Experimental results

Cu2S (monoclinic chalcocite, chemical diffusion coefficient, for Cu, 293 K) was studied experimentally, and its diffusion coefficient equals 1.1e-06 cm²/s.
Ag0.5Au0.5 (tracer self-diffusion in homogeneous alloy, for Ag, 1273 K) was studied experimentally, and its diffusion coefficient equals 8.2e-09 cm²/s.
Si (for B, 1248 K) was studied experimentally, and its diffusion coefficient equals 1.5e-14 cm²/s.
As measured, Mg (for La, 813 K) is found to have a diffusion coefficient of 5.9e-09 cm²/s.
As measured, HgTe (interdiffusion, metal saturated, extrapolated to pure compound, for Se, 723 K) is found to have a diffusion coefficient of 1e-14 cm²/s.
As measured, Si (for Sb, 1373 K) is found to have a diffusion coefficient of 3.9e-14 cm²/s.
As measured, Cu (interdiffusion, 28.0 at.% Zn initially, for Zn, 1093 K) is found to have a diffusion coefficient of 4.6e-09 cm²/s.
GaAs (for Mg, 1173 K) was studied experimentally, and its diffusion coefficient equals 6.8e-14 cm²/s.
KBr (from PbCl2 film, annealed in air, for Pb, 773 K) was studied experimentally, and its diffusion coefficient equals 2.5e-09 cm²/s.
CdTe (interdiffusion, metal saturated, extrapolated to pure compound, for Hg, 723 K) was studied experimentally, and its diffusion coefficient equals 2e-14 cm²/s.
As measured, Si (for P, 1363 K) is found to have a diffusion coefficient of 1.15e-13 cm²/s.
Al (for Ce, 618 K) was studied experimentally, and its diffusion coefficient equals 8.4e-16 cm²/s.
La0.5Sr0.5MnO3 (tracer diffusion coefficient D*, for O, 1173 K) was studied experimentally, and its diffusion coefficient equals 3e-12 cm²/s.
As measured, LiAl0.375Mn1.625O4 (spinel, chemical diffusion, partly delithiated electrode at 4.05 V, for Li) is found to have a diffusion coefficient of 4.4e-12 cm²/s.
As measured, Ni (for H, 358 K) is found to have a diffusion coefficient of 1.16e-08 cm²/s.
ZnSe (for In, 1213 K) was studied experimentally, and its diffusion coefficient equals 2e-12 cm²/s.